{"formula": "Au (Fm-3m, fcc, 293 K)", "source": "measured", "density [g/cm³]": 19.28}
{"formula": "(NH4)4Mo8O26(H2O)4 (P-1, triclinic, X-ray density)", "source": "measured", "density [g/cm³]": 3.15}
{"formula": "CdAl2Te4 (tetragonal, experimental density)", "source": "measured", "density [g/cm³]": 5.1}
{"formula": "Te(OH)6 (P21/c, monoclinic)", "source": "measured", "density [g/cm³]": 3.07}